Laboratory data

formula	static permittivity (experimental)
NaCl (Fm-3m, NaCl structure, 200 K)	5.75
PbTi0.392Zr0.539V0.049Cd0.01W0.01O3 (ceramic, poled, constant stress, along poling axis, along c)	610
ErTiTaO6 (ceramic, euxenite, microwave frequency)	20.6
Al2O3 (at 0.1 GHz)	9.4
CaZrO3 (perovskite, at microwave frequency)	30
CaMg(CO3)2 (dolomite, in the basal plane)	7.8
CaCu2Nb2O8 (ceramic, at microwave frequency)	11.6
La1.2Y0.8O3 (film, hexagonal, annealed at 600 °C)	26
BaGa2Ge2O8 (ceramic, microwave frequency)	7
Y3Ga5O12 (garnet)	12.6
BaTiO3 (ceramic)	1000
Ba0.75Sr0.25Zn0.313Ta0.627Ti0.06O3 (ceramic, at 10 GHz)	40
BaTiO3 (ceramic, along poling axis, clamped (constant strain))	910
BaTi4O9 (ceramic, microwave frequency, with about 4 wt% crystalline sintering additive)	37.2
Pb(Zn0.3333Nb0.6667)0.955Ti0.045O3 (along [001] poling axis, constant stress, multidomain, along [001], 298 K)	5200
BeO (microwave)	6.6
BeO (ceramic, at 1 MHz)	6.5
Al2O3 (representative value, very low audio frequency, 298 K)	8.8
CuSO4 (anhydrous, 293 K)	10.3
Ba0.8Bi0.2Y0.2Ti0.8O3 (ceramic)	1200
Ba3MgNb2O9 (ceramic, perovskite, at about 10 GHz)	32
GaN (direction not distinguished)	9
Sm2Ba0.5Sr0.5ZnO5 (ceramic, at 8.1 GHz)	25.3
SiO2 (amorphous, fused quartz, at 100 Hz, 298 K)	3.78